Laboratory data

When Ba (4p3/2, for Ba) is measured, the core-level binding energy is 180 eV.
When SrO (Sr 3d, for Sr) is measured, the core-level binding energy is 136.6 eV.
When Lu (4s, for Lu) is measured, the core-level binding energy is 506.8 eV.
Researchers measured Ni(OH)2 (Ni 2p3/2, for Ni) and found that its core-level binding energy is 856.3 eV.
Researchers measured LaFe0.65Co0.35O3 (perovskite, 3d5/2, for La, 298 K) and found that its core-level binding energy is 833.7 eV.
When Pr2CuO4 (1s, main peak, approximate, for O) is measured, the core-level binding energy is 528.5 eV.
When MoO2 (3p3/2, main Mo4+ component, for Mo) is measured, the core-level binding energy is 395.5 eV.
When Ba2PrBiO6 (C2/m, polycrystal, monoclinic double perovskite, Pr 3d, main Pr3+ peak, approximate, for Pr) is measured, the core-level binding energy is 933 eV.
When Cu2ZnSnS4 (film, 2p3/2, PLD film, annealed, for Zn) is measured, the core-level binding energy is 1022 eV.
Researchers measured Al (2p, clean foil surface, for Al) and found that its core-level binding energy is 72.4 eV.
When Mg(OH)2 (film, 1s, surface layer on Mg alloy, for O) is measured, the core-level binding energy is 532.6 eV.
When Tm2O3 (5s, for Tm) is measured, the core-level binding energy is 53 eV.
Researchers measured Rb3Mo2Cl8H (Mo 3d5/2, for Mo) and found that its core-level binding energy is 229.8 eV.
When H8ThMo12O42 (3d5/2, C 1s = 285 eV reference, hydration state undefined in vacuum, for Mo) is measured, the core-level binding energy is 233.5 eV.
Researchers measured Sb (4s, relative to valence band top, for Sb) and found that its core-level binding energy is 152.7 eV.
When LaCrO3 (3d3/2 main line, relative to vacuum, for La) is measured, the core-level binding energy is 858.6 eV.